Reported measurements

## Pb(Zr0.54Ti0.46)O3 (ceramic, perovskite, poled ceramic, along poling axis, constant stress, along c, 298 K)
Lab-measured results
static permittivity: 450

## Pb0.94Sr0.06(Ti0.47Zr0.53)O3 (ceramic, poled, unclamped (constant stress), in the basal plane)
Lab-measured results
static permittivity: 1475

## Pb(TaO3)2 (ceramic, orthorhombic, small-signal, approximate, 298 K)
Lab-measured results
static permittivity: 1200

## CaF2 (at 8.1 GHz, 300 K)
Lab-measured results
static permittivity: 6.8

## Ba3ZnNb2O9 (ceramic, microwave frequency, sintered with Cu-B oxide aid)
Lab-measured results
static permittivity: 36

## Pb(Zr0.52Ti0.48)O3 (film, polycrystalline sputtered film on SiO2, nominal composition, 298 K)
Lab-measured results
static permittivity: 751

## LiNbO3 (unclamped, congruent, doped 0.625 mol% ZrO2, along c, 298 K)
Lab-measured results
static permittivity: 34.5

## Pb5Ge3O11 (approximate)
Lab-measured results
static permittivity: 30

## Gd2O3 (film, single-crystal thin film)
Lab-measured results
static permittivity: 22

## BaTiO3 (ceramic, density 5.55 g/cm3)
Lab-measured results
static permittivity: 1200

## Al2O3 (film, at 1 MHz, laser CVD film deposited at 350 C)
Lab-measured results
static permittivity: 9.74

## BaTiO3 (ceramic, poled ceramic, constant stress, along poling axis, along c)
Lab-measured results
static permittivity: 1900

## Ba2NaNb5O15 (clamped (constant strain), along c, 298 K)
Lab-measured results
static permittivity: 33

## SiO2 (amorphous, nominal value)
Lab-measured results
static permittivity: 3.78

## La0.18Y1.82O3 (ceramic, cubic, at 100 kHz)
Lab-measured results
static permittivity: 12.2

## Hf0.008Zr0.992TiO4 (ceramic, high-temperature form (α-PbO2 type), at 7.94 MHz, 98% dense)
Lab-measured results
static permittivity: 45.3